- NH4Fe3(SO4)2(OH)6 (at 589 nm, ammoniojarosite, in the basal plane): refractive index (lab-measured) 1.8
- NH4H2PO4 (at 529.1 nm, along c): refractive index (lab-measured) 1.4816
- LiNbO3 (at 633 nm, trigonal, in the basal plane): refractive index (lab-measured) 2.286
- KGeOPO4 (at 589 nm, middle principal value): refractive index (lab-measured) 1.6636
- KI (at 313 nm): refractive index (lab-measured) 1.8071
- KAl3Si3O10(OH)2 (at 589 nm, muscovite, natural rose variety, trace Mn, least principal value): refractive index (lab-measured) 1.555
- MnZn2(OH)2SiO4 (P21/c, at 589 nm, hodgkinsonite, middle principal value): refractive index (lab-measured) 1.741
- Ca2Al4Si8O24(H2O)13 (R-3m, at 589 nm, chabazite, along c): refractive index (lab-measured) 1.481
- PbCO3 (at 589 nm, middle principal value): refractive index (lab-measured) 2.076
- KAlSiO4 (at 589 nm, kalsilite, single listed value): refractive index (lab-measured) 1.54
- NH4HSO4 (at 589 nm, orthorhombic): refractive index (lab-measured) 1.473
- CaAl2Si3O10(H2O)3 (at 589 nm, scolecite): refractive index (lab-measured) 1.519